Experimental results

composition	density (experimental) [g/cm³]
CaCl2 (Pnnm, hydrophilite, synthetic, calculated from lattice constants)	2.17
Dy2S3 (γ)	6.54
YbPbBi2S5 (orthorhombic, calculated from lattice parameters)	6.81
BaMgSi (P4/nmm, anti-PbFCl type, from cell volume)	3.76
GdSi2	6.429
Cr (293 K)	7.196
LuAlO3 (perovskite, Ce-doped)	8.34
MgO (173 K)	3.5953
HgIn2Te4 (tetragonal, chalcopyrite type, directly measured)	6.34
B4C (ceramic, hot-pressed, 99.5% dense)	2.52
Ca3SiO5 (P-1, powder, T2 triclinic, X-ray density, 955 K)	3.071
Mg3Si4O10(OH)2 (talc, at STP)	2.784
W (cubic, 2073 K)	18.741
Ca4(Si3O8)(OH)2F2(H2O)2 (zeophyllite, triclinic)	2.75
Mo (from specific gravity)	10.22
Se (rhombohedral Se6)	4.71
CrN (cubic)	6.141
CdTe (F-43m, zincblende)	5.854
Na2Al2Si3O10(H2O)2 (natrolite, printed as specific gravity)	2.23
Ce2O3	6.89
Re2P	16.387
MnSc2S4 (Fd-3m, spinel)	3.03
Mn3CaNaHSi5O15 (marsturite)	3.46
Zn0.5Mn0.5Se (P63mc, wurtzite, X-ray density)	4.7869
Na4Al3Si3O12Cl (sodalite)	2.3
LiAlO2 (P41212, γ, theoretical (X-ray) density)	2.61
Na3AlBeSi2O8 (P21212, orthorhombic)	2.4
Cu (theoretical density, 293 K)	8.932
Pb9Sb8S21 (semseyite, calculated from X-ray cell)	6.12
Pb0.689In0.311 (20 wt% In alloy, 300 K)	10.27
Tb2O3 (cubic, theoretical density)	7.74
SrCdGeS4 (orthorhombic, calculated from lattice parameters)	3.908